Laboratory data

| composition | Debye temperature [K], measured |
|---|---|
| Ta0.60W0.40 (Im-3m, A2 (bcc), low-temperature limit, calorimetric) | 291 |
| Mg3TeO6 | 320 |
| Sn (I41/amd, polycrystal, white tin, from resistance ratio between 293 and 78 K, resistivity, 78 to 293 K) | 200 |
| SiO2 (α-quartz, elastic, 298 K) | 572 |
| H2 (solid, ortho-hydrogen, fit at T near theta/2, calorimetric) | 105 |
| Re (P63/mmc, hcp) | 430 |
| LaRu2 | 160 |
| Sr (Fm-3m, fcc, from specific heat between θ/2 and θ, calorimetric) | 140 |